In the laboratory, Bi12GeO20 (at 632.8 nm, sillenite) shows a refractive index of 2.5.
In the laboratory, Al2O3 (at 694.3 nm, ruby, Cr-doped, 1.58e19 cm-3, along c) shows a refractive index of 1.8.
According to lab measurements, LiB3O5 (Pna21, at 589.3 nm, greatest principal value) has a refractive index of 1.6.
According to lab measurements, CuCa(OH)(AsO4) (at 589 nm, higginsite, middle principal value) has a refractive index of 1.8.
In the laboratory, CsNO3 (at 589 nm, in the basal plane, 298 K) shows a refractive index of 1.6.
According to lab measurements, Mg3SO4B2O4(OH)2(H2O)4 (at 589 nm, sulfoborite, greatest principal value) has a refractive index of 1.6.
In the laboratory, ZnO (P63mc, wurtzite) shows a refractive index of 2.
According to lab measurements, LiNbO3 (at 633 nm) has a refractive index of 2.2.
According to lab measurements, TiO2 (I41/amd, at 589 nm, anatase, in the basal plane) has a refractive index of 2.6.
According to lab measurements, SnO2 (P42/mnm, cassiterite, red light, artificial violet crystal, in the basal plane) has a refractive index of 2.
In the laboratory, ScPO4(H2O)2 (P212121, at 589 nm, kolbeckite, least principal value) shows a refractive index of 1.6.
According to lab measurements, V2O5 (at 589 nm, least principal value) has a refractive index of 2.1.
In the laboratory, PbMoO4 (wulfenite, red light, mean value, along c) shows a refractive index of 2.3.
In the laboratory, KAl(SiO3)2 (at 589 nm, leucite, approximate mean, 298 K) shows a refractive index of 1.5.
According to lab measurements, Ce(NO3)3(H2O)4 (at 589 nm, greatest principal value) has a refractive index of 1.6.
According to lab measurements, Cu3Cd2(OH)6(SO4)2(H2O)4 (at 589 nm, greatest principal value) has a refractive index of 1.8.